compound	unit cell (lab-measured)
Cu5DyS4 (hexagonal)	a = 11.65 Å, c = 6.45 Å
NbS (NiAs type)	a = 3.32 Å, c = 6.46 Å
ZnTe	a = 6.08 Å
LaSiO2N (P-6c2)	a = 7.31 Å, c = 9.55 Å
Dy2Ge2O7 (P41212, powder, Er2Ge2O7 type)	a = 6.828 Å, c = 12.43 Å
NiZn (Pm-3m, β, B2)	a = 2.908 Å
YFe11TiH1.2 (I4/mmm, ThMn12 type)	a = 8.51 Å, c = 4.79 Å
In0.13Co4Sb12 (filled skutterudite, 200 K)	a = 9.044 Å
PbU4O13(H2O)4 (fourmarierite)	a = 14 Å, b = 16.47 Å, c = 14.39 Å
HfC0.61 (Fm-3m, fcc (B1), carbon-poor phase boundary)	a = 4.619 Å
K3P (hexagonal)	a = 5.69 Å
HfN (Fm-3m, rock-salt)	a = 4.54 Å
RbF (Fm-3m, rock-salt)	a = 5.651 Å
Al2O3 (δ, tetragonal cell)	a = 7.96 Å, c = 11.7 Å
CeAl3(PO4)2(OH)6 (florencite, natural mineral, mixed rare earths)	a = 6.96 Å, c = 16.34 Å
CsCdBr3 (P63/mmc, RbNiCl3 type)	a = 7.68 Å, c = 6.73 Å
Ca1.2Sr0.8CuF6 (Bbam)	a = 5.54 Å, b = 5.54 Å, c = 16.1 Å
TaC0.99	a = 4.456 Å
TaN (powder, cubic, combustion-synthesized powder)	a = 4.323 Å
Tl0.56Pb0.56Sr2Ca1.88Cu3O9 (P4/mmm, Tl1223)	a = 3.808 Å, c = 15.232 Å
Mn4Al11 (triclinic)	a = 5.092 Å, b = 8.862 Å, c = 5.047 Å
FeCO3 (R-3c, siderite)	a = 4.72 Å, c = 15.46 Å
PrCo2Ge2 (I4/mmm, CeAl2Ga2 type)	a = 4.048 Å, c = 10.178 Å
LiF (fcc, extrapolated from room temperature to static limit, zero-point motion removed, 0 K)	a = 3.99 Å
Fe3GaAs (disordered hexagonal)	c = 5.046 Å
NaVF3 (GdFeO3 type)	a = 5.49 Å, b = 5.684 Å, c = 7.887 Å
BaYb0.5Ta0.5O3 (Fm-3m, (NH4)3FeF6 type)	a = 8.39 Å
Ba3NiRu2O9 (P63/mmc, powder, 6H perovskite, 5 K)	a = 5.726 Å, c = 14.06 Å
TlGa(SO4)2(H2O)12 (Pa-3, β-alum)	a = 12.25 Å
Pb(UO2)(SeO3)2	a = 11.991 Å, b = 5.781 Å
Be (Im-3m, β (A2), 1523 K)	a = 2.549 Å
TlBa2Ca2Cu3O9 (Tl-1223, self-flux grown, nominal oxygen content)	a = 3.855 Å